Laboratory data

La0.91Gd0.09Os2 (Fd-3m, C15, coexisting with superconductivity, 1.3 K) | measured | magnetic order ferromagnetic
FeTe0.95 | measured | magnetic order antiferromagnetic
NH4MnF3 | measured | magnetic order antiferromagnetic
(Fe0.93Mo0.07)80B10C10 (amorphous) | measured | magnetic order ferromagnetic
Ga0.92Mn0.08As (film) | measured | magnetic order ferromagnetic
UNiGa3 | measured | magnetic order antiferromagnetic
FeTi2O5 (4.2 K) | measured | magnetic order antiferromagnetic
Fe2O3 (hematite, weak ferromagnetism from spin canting) | measured | magnetic order antiferromagnetic
CeSi1.75 | measured | magnetic order ferromagnetic
MnTiO3 (R-3, trigonal) | measured | magnetic order antiferromagnetic
UFe4P12 (Im-3, filled skutterudite) | measured | magnetic order ferromagnetic
Er0.9Th0.1 (P63/mmc, hcp, moments along c-axis) | measured | magnetic order ferromagnetic